Experimental results

Sb2O4 (powder, α, Sb 3d3/2, for Sb) was studied experimentally, and its core-level binding energy equals 539.9 eV.
As measured, NaCl (2s, for Cl) is found to have a core-level binding energy of 269.4 eV.
Pd2Si (3d5/2, for Pd) was studied experimentally, and its core-level binding energy equals 336.8 eV.
As measured, Na2S2 (S 2p3/2, discharge product in carbon-sulfur cathode, for S) is found to have a core-level binding energy of 162.1 eV.
C (film, graphene, C 1s, sp2 component, about 5 layers on SiC, for C) was studied experimentally, and its core-level binding energy equals 284.5 eV.
Mg3Si4O10(OH)2 (2p, for Si) was studied experimentally, and its core-level binding energy equals 103.6 eV.
Al (L2,3 (2p), for Al) was studied experimentally, and its core-level binding energy equals 73 eV.
As measured, KCl (2p, relative to vacuum level, for K) is found to have a core-level binding energy of 298.7 eV.